Reported measurements

Experiments find that Bi (polycrystal, cast, 291 K) has a Poisson's ratio of 0.33. Experiments find that SiC (ceramic, highly dense) has a Poisson's ratio of 0.16. Experiments find that Ca5(PO4)3OH (hydroxyapatite) has a Poisson's ratio of 0.27. Experiments find that NaCl (isotropic average of single-crystal elastic constants) has a Poisson's ratio of 0.25. Experiments find that ZrO2 (ceramic, hot isostatically pressed engineering zirconia) has a Poisson's ratio of 0.31. Experiment gives Si3N4 (amorphous, film, LPCVD, 4-8 at% H) a Poisson's ratio of 0.27. Experiment gives Mg (hcp) a Poisson's ratio of 0.291. Experiments find that Ba (polycrystal, 298 K) has a Poisson's ratio of 0.229.